Laboratory data

formula, source, refractive index
"SiO2 (at 589 nm, quartz, amethyst, in the basal plane)", lab-measured, 1.5
NaCl (extrapolated to infinite wavelength), lab-measured, 1.5
"Ag (at 600 nm, 298 K)", lab-measured, 0.049
"RbMnCl3 (P63/mmc, at 546.1 nm, hexagonal, in the basal plane)", lab-measured, 1.7
CeO2 (at 589 nm), lab-measured, 2.5
ZnS (mid-IR optics), lab-measured, 2.2
"LiB3O5 (Pna21, at 1064 nm, greatest principal value, 298 K)", lab-measured, 1.6
K3AlF6 (at 589 nm), lab-measured, 1.4
"Y3Al5O12 (at 946 nm, doped with 1.1 at.% Nd, 298 K)", lab-measured, 1.8
"Al2O3 (sapphire, Cr-doped (ruby), along c)", lab-measured, 1.8
LiF (at 4300 nm), lab-measured, 1.3
"SiC (P63mc, at 2431 nm, 6H)", lab-measured, 2.5